Measured properties

[lab-measured] HgS (at 632.8 nm, α (cinnabar), in the basal plane): refractive index = 2.89
[lab-measured] ZnTe (at 1550 nm): refractive index = 2.73
[lab-measured] KCl (film, mid-infrared coating material): refractive index = 1.47
[lab-measured] AlBr3(H2O)6 (at 589 nm, middle principal value): refractive index = 1.605
[lab-measured] Zn3(PO4)2(H2O)4 (at 589 nm, parahopeite, middle principal value): refractive index = 1.625
[lab-measured] Si (near infrared): refractive index = 3.4
[lab-measured] (H3PO4)2(H2O) (P21/c, monoclinic, white light, greatest principal value, 298 K): refractive index = 1.519
[lab-measured] Rh (at 546 nm): refractive index = 1.62
[lab-measured] PbSO4 (Pnma, at 656.3 nm, anglesite, greatest principal value, 293 K): refractive index = 1.8869
[lab-measured] NH4Gd(SeO4)2 (at 589 nm, least principal value): refractive index = 1.681
[lab-measured] RbCl (at 2000 nm, cubic): refractive index = 1.479
[lab-measured] NaCaB5O9(H2O)8 (at 589 nm, ulexite, least principal value): refractive index = 1.491
[lab-measured] AlF3 (film, at 650 nm): refractive index = 1.384
[lab-measured] TiO2 (I41/amd, film, at 532 nm, anatase, reactive sputter deposited, 298 K): refractive index = 2.6
[lab-measured] TlCl (at 750 nm, cubic): refractive index = 2.198
[lab-measured] Ca0.8Li0.3Al10.7O17 (R-3m, film, β''-Al2O3 type, single-crystal film, along c): refractive index = 1.672
[lab-measured] CaSO4(H2O)2 (at 589 nm, gypsum, mean refractive index): refractive index = 1.52
[lab-measured] PbSO4 (at 486 nm, anglesite, middle principal value, 293 K): refractive index = 1.901
[lab-measured] GaAs (at 4000 nm): refractive index = 3.3069
[lab-measured] Ca(N3)2(N2H4)2 (at 589 nm, greatest principal value): refractive index = 1.7
[lab-measured] Pt(N2H4)2Cl2 (isomer with N2H4 trans to Cl, middle principal value): refractive index = 1.76
[lab-measured] Sm2(SO4)3(H2O)8 (at 589 nm, greatest principal value): refractive index = 1.5629
[lab-measured] MgO (average value): refractive index = 1.74
[lab-measured] Au (film, at 617 nm): refractive index = 0.21
[lab-measured] Na2SiO3 (Cmc21, at 589 nm, orthorhombic, middle principal value): refractive index = 1.52
[lab-measured] RbBr (at 10000 nm): refractive index = 1.525
[lab-measured] As2Se3 (at 100000 nm, along a): refractive index = 4.4
[lab-measured] GaN (P63mc, at 555 nm, wurtzite, 300 K): refractive index = 2.4
[lab-measured] AgGaS2 (at 633 nm, tetragonal (-42m), in the basal plane): refractive index = 2.55
[lab-measured] Ca1.99Fe1.075Al1.99Si2.945O12(OH) (at 589 nm, epidote, natural, least principal value): refractive index = 1.751
[lab-measured] BaCu3(VO4)2(OH)2 (at 589 nm, vésigniéite, least principal value): refractive index = 2.01
[lab-measured] ZnO (at 600 nm, in the basal plane): refractive index = 1.999